Experimental results

Researchers measured CuSO4(H2O)5 (chalcanthite, triclinic) and found that its density is 2.28 g/cm³.

When PuF6 (298 K) is measured, the density is 4.97 g/cm³.

When Cs3Bi (Fd-3m, cubic, calculated density) is measured, the density is 5.01 g/cm³.

Researchers measured Te(OH)6 (monoclinic) and found that its density is 3.071 g/cm³.

When PtBiTe (Pa-3, maslovite, calculated from X-ray cell) is measured, the density is 11.81 g/cm³.

Researchers measured K4Pb6(PO4)4(SeO4)2 (hexagonal, directly measured) and found that its density is 5.54 g/cm³.

Researchers measured NbO2 (rutile type) and found that its density is 5.9 g/cm³.

Researchers measured Gd3Sc2Ga3O12 (Ia-3d, garnet, undoped) and found that its density is 6.5 g/cm³.

When Pb3Al(OH)6(SO4)(OH) (krivovichevite, calculated from X-ray cell) is measured, the density is 5.17 g/cm³.

Researchers measured TiO2 (Pbca, brookite, theoretical density) and found that its density is 4.17 g/cm³.

Researchers measured CdO (Fm-3m, rock-salt) and found that its density is 8.2 g/cm³.

When Sr2NiWO6 (I4/m, powder, tetragonal double perovskite, X-ray density, nanocrystalline, 49 nm crystallites, 292 K) is measured, the density is 6.97 g/cm³.

Researchers measured B4C (ambient crystal density) and found that its density is 2.52 g/cm³.

Researchers measured FeSO4(H2O)5 (triclinic) and found that its density is 2.2 g/cm³.

Researchers measured Se (P21/c, β monoclinic (Se8 rings)) and found that its density is 4.352 g/cm³.

When Zr (P63/mmc, α, hcp, contains about 2% Hf) is measured, the density is 6.501 g/cm³.

When Na2Cu(CO3)2(H2O)3 (P21/c, chalconatronite, calculated from unit cell, synthetic) is measured, the density is 2.305 g/cm³.

Researchers measured Al2O3 (amorphous, film, ALD-grown at 177 C, below usual amorphous density) and found that its density is 3 g/cm³.

Researchers measured Ti0.596Nb0.404 (bcc, annealed 65 h at 1700 C) and found that its density is 6.189 g/cm³.

Researchers measured U6O17(H2O)10 (ianthinite) and found that its density is 5.16 g/cm³.

Researchers measured ZrSiO4 (I41/amd, zircon, high (crystalline) type) and found that its density is 4.7 g/cm³.

When RbInSn2Se6 (trigonal, X-ray density) is measured, the density is 4.832 g/cm³.

When Ta2C (hexagonal, theoretical (fully dense)) is measured, the density is 15 g/cm³.

When Pd81Si19 (amorphous) is measured, the density is 10.61 g/cm³.